compound & method & melting point [K] \\
\hline
KCN & experiment & 907 \\
TiC (approximate) & experiment & 3411 \\
As2O3 (β) & experiment & 586 \\
SnI4 & experiment & 418 \\
Ni2Si (P63/m, hexagonal) & experiment & 1563 \\
NaNO2 & experiment & 558 \\
Ga2Te3 (F-43m, sphalerite) & experiment & 1063 \\
Mn50Ni41Sn9 (onset of melting (solidus)) & experiment & 1205 \\
ZrC0.85 (Fm-3m, NaCl type, congruent, from assessed phase diagram) & experiment & 3700 \\
FeSb2 (incongruent, peritectic) & experiment & 1018 \\
MgF2 (polycrystal, hot-pressed) & experiment & 1528 \\
LiBr & experiment & 820.15 \\